[lab-measured] N0.92Nb0.946Ta0.054: superconducting temperature = 14.41 K
[lab-measured] Ti0.5Nb0.5: superconducting temperature = 9.9 K
[lab-measured] NbN (Fm-3m, film, B1): superconducting temperature = 16.5 K
[lab-measured] Ti0.42Zr0.14Hf0.14Nb0.3 (annealed 1 h at 500 C): superconducting temperature = 5.8 K